Laboratory data

formula, source, quadrupole splitting [mm/s]
"ZnFeF5(H2O)7 (Fe3+ in FeF5(OH2) octahedra, for Fe, 76 K)", experimental, 0.65
"Y(SrBa)Cu2.49Fe0.01(BO3)0.50O5.50 (P4/mmm, polycrystal, species I, Fe with B near neighbour, for Fe, 298 K)", experimental, 1.6
Fe(OH)3 (for Fe), experimental, 0.65
"Fe0.95O (wüstite, octahedral Fe2+, 48% component, model-dependent fit, for Fe, 298 K)", experimental, 0.42
"Mg1.8Fe0.2SiO4 (olivine, for Fe)", experimental, 3
"Be3Al2Si6O18 (beryl, dilute Fe2+ impurity, octahedral site, for Fe, 298 K)", experimental, 2.7
"BiFeO3 (rhombohedrally distorted perovskite, octahedral site 2 of two-sextet fit, for Fe, 298 K)", experimental, 0.09
"SnWO4 (powder, β, metastable, quenched from 800 °C, for Sn, 298 K)", experimental, 1.3
"Fe2N (epsilon, for Fe)", experimental, 0.24
"BaFe10Mn2O19 (powder, hexaferrite, 4f2 site, magnetic sextet, for Fe, 300 K)", experimental, 0.22
"FeNb0.5W0.5O4 (intermediate-valence Fe doublet, for Fe, 77 K)", experimental, 2.1
"Fe2Te3O9 (for Fe, 4.2 K)", experimental, 0.13
AgInTe2 (for Te), experimental, 3.3
"Gd5Ge2Si1.54Sn0.46 (P21/c, monoclinic Gd5Si2Ge2 type, site A, 78% area, for Sn, 298 K)", experimental, 1.1
"Fe3(PO4)2(OH)2 (barbosalite, Fe3+ site, 56% area, natural sample 2, for Fe, 298 K)", experimental, 0.38
"Fe3O4 (magnetite, stoichiometric, sextet with 34.4% of area, for Fe, 298 K)", experimental, 0.12
"FeN0.102 (austenite (fcc), Fe with 2 N in first shell, m in second; ordered-structure fit, for Fe)", experimental, 0.95
"FeS2 (pyrite, natural mineral in waste coal, 1-3 mm fraction, for Fe)", experimental, 0.61
"DyFe4B4 (R1+eFe4B4 tetragonal (eta phase), approximate formula, slight rare-earth excess, for Fe, 300 K)", experimental, 0.53
"Fe2O3 (hematite, magnetically split sextet, natural mineral, for Fe, 298 K)", experimental, 0.13
"Fe3(PO4)O3 (Fe(III), for Fe, 295 K)", experimental, 1.1
"K2RuCl6 (half e2qQ of the excited state, for Ru, 4.2 K)", experimental, 0.41
"Fe5Zn21 (F-43m, Γ1, site C, approximate, for Fe, 298 K)", experimental, 0.22
"Cu2FeSnS4 (stannite, for Fe, 295 K)", experimental, 2.9